Laboratory data

| compound | melting point [°C], measured |
|---|---|
| RhF5 (monoclinic) | 95.5 |
| SiO2 (cristobalite, cubic) | 1710 |
| ZrC (approximate) | 3550 |
| Pt0.912Pd0.088 (5 wt% Pd) | 1765 |
| Mg2SiO4 (orthorhombic) | 1897 |
| Ni3Ba2F10 (incongruent) | 977 |
| PmBr3 | 625 |
| K2Cr2O7 | 397 |
| RbCdCl3 (congruent) | 505 |
| Na2CrO4(H2O)10 (semi-congruent) | 18 |
| NH4F (hexagonal) | 238 |
| AlB12 (β) | 2212 |
| SnO | 1042 |
| UN (Fm-3m, rock salt) | 2762 |
| B4C (approximate) | 2400 |
| EuCl3 (decomposes under 1 atm Ar) | 624 |
| Al23N5O27 (γ, incongruent, approximate) | 2050 |
| PuCl3 | 780 |
| PuF6 (under 511 mm Hg pressure) | 50.75 |
| As (gray arsenic (α), under 3.6 MPa pressure; sublimes at ambient pressure) | 817 |
| Mn3O4 | 1560 |
| UGa2 (congruent) | 1355 |
| B4C (whisker) | 2449 |
| Sn (white tin) | 231.9 |
| Pt0.912Pd0.088 (liquidus temperature) | 1765 |
| Tl2Ge2S5 (incongruent) | 580 |
| Mo (polycrystal, wire) | 2610 |
| TiC (face-centered cubic) | 3200 |
| Si2Br6 | 95 |
| NiTi (approximate) | 1310 |
| Eu (cubic) | 822 |
| Cu2S (α) | 1130 |